Laboratory data

## Sc (enthalpy of atomisation at 298 K, 298 K)
Lab-measured results
cohesive energy: 377.8 kJ/mol

## Mn (cubic)
Lab-measured results
cohesive energy: 287.63 kJ/mol

## Co (sublimation enthalpy)
Lab-measured results
cohesive energy: 423 kJ/mol

## Mn (atomization enthalpy at 298 K, 298 K)
Lab-measured results
cohesive energy: 281 kJ/mol

## Mg(OH)2 (standard enthalpy of atomisation)
Lab-measured results
cohesive energy: 2007 kJ/mol

## Mn (standard enthalpy of atomisation, 298 K)
Lab-measured results
cohesive energy: 281 kJ/mol

## Ba (standard enthalpy of atomization, not 0 K)
Lab-measured results
cohesive energy: 180 kJ/mol

## Tc (standard enthalpy of atomisation)
Lab-measured results
cohesive energy: 648 kJ/mol

## CuO (298 K)
Lab-measured results
cohesive energy: 744.8 kJ/mol

## Ge (atomisation enthalpy at 298 K, 298 K)
Lab-measured results
cohesive energy: 376.6 kJ/mol

## Cr (enthalpy of atomization at 298.15 K, 298.15 K)
Lab-measured results
cohesive energy: 396.6 kJ/mol

## Ta (atomisation enthalpy at 298 K, from standard state, 298 K)
Lab-measured results
cohesive energy: 786.6 kJ/mol